Values from experiment

compound, source, superconducting temperature [K]
"TiN (Fm-3m, NaCl structure, approximate)", experimental, 5.5
MoAs2, experimental, 0.41
Re24Sc5 (A12), experimental, 2.2
"TaNb2HfZrTi (Im-3m, polycrystal, bcc, zero-field cooled, 1 mT, arc-melted)", experimental, 7.82
OsTa (A12), experimental, 1.95
"Tl2Ba2Ca0.75Y0.25Cu1.88Co0.12O8 (ceramic, Tl-2212, nominal cations)", experimental, 20
"Hg (R-3m, α, A10)", experimental, 4.153
"GaV2.61 (Pm-3n, A15)", experimental, 10.2
"Bi2Sr2CaCu2O8 (film, 2212, zero resistance, patterned film, annealed 880 C 12 h, possible minor phases)", experimental, 78
TlBa2Ca2Cu3O9, experimental, 115
URu2Si2 (heat capacity and resistivity), experimental, 1.4
CuS (zero magnetic field), experimental, 1.6
Ta2B, experimental, 3.12
"Nb (Im-3m, bcc)", experimental, 9.26
CoU6 (D2_c), experimental, 2.29
TaN (ε), experimental, 1.8
YBa2Cu3O6.3 (approximate value), experimental, 30
SnMo6S8 (Chevrel), experimental, 13.4
"FeSe (polycrystal, bulk sintered, no Ag addition, transition width 2.35 K)", experimental, 8.35
Mo6Br2S6 (approximate value), experimental, 14
"Nb3Ge (film, 5000 A thick film)", experimental, 21
Nb0.54N0.46 (nitrided wire), experimental, 14.3
Mg1.14Mo6S8 (Chevrel phase), experimental, 3.5
"TaNb2HfZrTi (Im-3m, polycrystal, bcc, 50% resistivity drop, arc-melted)", experimental, 7.85
"V3Ga0.7Sn0.3 (Pm-3n, A15)", experimental, 7.2
"HfN (Fm-3m, B1)", experimental, 6.2
Nb0.63Ir0.37, experimental, 2.23
Al, experimental, 1.2
SrTiO3 (approximate maximum versus electron doping), experimental, 0.4
Mo2C (cubic), experimental, 12.2
B4Ir4Tm (B4CeCo4 type (tP18)), experimental, 1.6
Ir, experimental, 0.099378